| formula | standard entropy [J/(mol K)], measured |
|---|---|
| BeO (α, 298 K) | 13.77 |